Values from experiment

CuFe2(PO4)2(OH)2 (at 589 nm, least principal value) was studied experimentally, and its refractive index equals 1.843. As measured, NiAs (at 589 nm, along c) is found to have a refractive index of 1.8. Ca5(PO4)3(OH) (at 589 nm, hydroxylapatite, along c) was studied experimentally, and its refractive index equals 1.646. As measured, Y2(SO4)3(H2O)8 (at 589 nm, greatest principal value) is found to have a refractive index of 1.5755. MgF2 (at 300 nm, in the basal plane) was studied experimentally, and its refractive index equals 1.393. As measured, Ge (at 10270 nm, 297 K) is found to have a refractive index of 4.0057. As measured, K2Cr2O7 (at 589 nm, greatest principal value, 298 K) is found to have a refractive index of 1.8197. As measured, Al2OSiO4 (at 589 nm, α, middle principal value) is found to have a refractive index of 1.664. GdF3 (at 589 nm, middle principal value) was studied experimentally, and its refractive index equals 1.581. BaTiO3 (tetragonal perovskite, in the basal plane) was studied experimentally, and its refractive index equals 2.39. As measured, Ba0.25Sr0.75Nb2O6 (at 532.1 nm, along c) is found to have a refractive index of 2.343. As measured, Ca2SiO4 (belite, clinker mineral, α or β form, least principal value) is found to have a refractive index of 1.715. As measured, CaSiO3 (at 589 nm, β-wollastonite, least principal value) is found to have a refractive index of 1.616. As measured, Tl2Mn(SO4)2(H2O)6 (P21/c, at 656.3 nm, schönite type, least principal value, 298 K) is found to have a refractive index of 1.5826. As measured, K2ZrSi2O7 (at 589 nm, khibinskite, middle principal value) is found to have a refractive index of 1.715. As measured, ZnS (at 1400 nm, hexagonal, in the basal plane) is found to have a refractive index of 2.285. Na2Mg(SO4)2(H2O)4 (at 589 nm, bloedite, least principal value) was studied experimentally, and its refractive index equals 1.486. As measured, LiBr (extrapolated to infinite wavelength) is found to have a refractive index of 1.752. (NH4)3B15O20(OH)8(H2O)4 (C2/c, at 589 nm, ammonioborite, greatest principal value) was studied experimentally, and its refractive index equals 1.54. As measured, AlO(OH) (at 589 nm, II, middle principal value) is found to have a refractive index of 1.652. Ba(ClO3)2(H2O) (C2/c, at 589 nm, monoclinic, middle principal value) was studied experimentally, and its refractive index equals 1.58. As measured, Al2(SO4)3(H2O)16 (at 589 nm, alunogen, least principal value, 298 K) is found to have a refractive index of 1.474. As measured, KCl (at 8840 nm, sylvine) is found to have a refractive index of 1.461. As measured, Au (film, at 400 nm, thick annealed film) is found to have a refractive index of 1.45.